Reported measurements

compound	static permittivity (measured)
MgO (dc, 298 K)	9.6
Bi2Zn0.6667Nb1.3333O7 (ceramic, monoclinic zirconolite-like pyrochlore, approximate)	80
NaCl (static)	5.62
NaClO3 (NaClO3 structure, 298 K)	5.8
MgO (Fm-3m, NaCl type, at 1 MHz)	10
KH2PO4 (constant stress, along a)	42
Zr0.8Sn0.2TiO4 (ceramic, microwave frequency, alkoxide-derived, sintered 1600 °C/3 h)	40
TiTe3O8 (ceramic, cubic, microwave frequency, dense ceramic)	50
(NH4)2SO4 (along b, 298 K)	9.3
Ba5NbTa3O15 (ceramic, at microwave frequencies)	31.7
Si (at 10 GHz, substrate)	11.7
BaDy0.5Ta0.5O3 (ceramic, microwave frequency)	34
Ba2La2TiNb2O12 (ceramic, microwave frequency)	42.7
AgGaSe2 (unclamped, along a)	10.5
GaP (F-43m, zincblende, 1.6 K)	10.75
BaSnB2O6 (ceramic, low-temperature cofired ceramic)	8.5
CuI (γ)	6.5
CaBi4Ti4O15 (ceramic, 298 K)	139
Nb2O5 (film, anodised thin film)	45
Bi0.5Na0.5TiO3 (film, at 10 or 100 kHz)	171
GaAs (at 1 MHz, 298 K)	13.1
Ca0.64La0.36Ti0.64Ga0.36O3 (ceramic, at microwave frequency)	46.5
Si3N4 (amorphous, film, vapor-phase deposited film)	7.6
Pb(Ni0.3333Sb0.6667)0.02(Zr0.52Ti0.48)0.98O3 (ceramic, perovskite, poled, constant stress, along poling axis, mixed tetragonal and rhombohedral phases)	1010
PbSO4	14
K0.622Na0.378NbO3 (orthorhombic, at 10 kHz, pseudocubic direction, along [001], 298 K)	133
NaCl (at 1592 Hz, along [111], 300 K)	5.909
SiO2 (amorphous, silica glass, fibre, at 1 MHz, 298 K)	3.78
C (Fd-3m, diamond)	5.68
KCl (long-wave electrical value)	4.75
BeO (ceramic, at 1 kHz, 99.5% pure)	6.7
BaNi0.5W0.5O3 (ceramic, at 13.3 GHz)	17.1